As measured, P4 (P4 molecular crystal, above the first-order transition, at about 0.9 of melting temperature) is found to have a volume thermal expansion coefficient of 360 10⁻⁶/K.
As measured, Sn (tetragonal, 298 K) is found to have a volume thermal expansion coefficient of 64 10⁻⁶/K.
As measured, Hg (solid, 210.55 K) is found to have a volume thermal expansion coefficient of 153 10⁻⁶/K.
CaFeSi2O6 (hedenbergite, 297 to 1273 K) was studied experimentally, and its volume thermal expansion coefficient equals 29.8 10⁻⁶/K.
MgO (Fm-3m, periclase, from linear fit to measured volumes, 1000 K) was studied experimentally, and its volume thermal expansion coefficient equals 36.4 10⁻⁶/K.
As measured, NaCl (Fm-3m, rock salt, 295 K) is found to have a volume thermal expansion coefficient of 119.7 10⁻⁶/K.
Ca2Mg5Si8O22(OH)2 (tremolite, 298 K) was studied experimentally, and its volume thermal expansion coefficient equals 30.99 10⁻⁶/K.
PbTi0.90Fe0.10O3 (cubic, 738 to 1023 K) was studied experimentally, and its volume thermal expansion coefficient equals 37.5 10⁻⁶/K.
Ni2SiO4 (Pnma, liebenbergite (olivine), 298 to 1173 K) was studied experimentally, and its volume thermal expansion coefficient equals 34.4 10⁻⁶/K.
Mg2SiO4 (olivine (forsterite), 293 K) was studied experimentally, and its volume thermal expansion coefficient equals 24 10⁻⁶/K.
MgSiO3 (Ca-poor pyroxene) was studied experimentally, and its volume thermal expansion coefficient equals 33 10⁻⁶/K.
As measured, Zn is found to have a volume thermal expansion coefficient of 88.2 10⁻⁶/K.
GaAs was studied experimentally, and its volume thermal expansion coefficient equals 17.1 10⁻⁶/K.
TiO2 (P42/mnm, rutile, 298 to 1883 K) was studied experimentally, and its volume thermal expansion coefficient equals 29.1 10⁻⁶/K.
Pb5(VO4)3Cl (P21/c, β, monoclinic apatite, 1073 to 1173 K) was studied experimentally, and its volume thermal expansion coefficient equals 444 10⁻⁶/K.
As measured, Co (293 K) is found to have a volume thermal expansion coefficient of 37.2 10⁻⁶/K.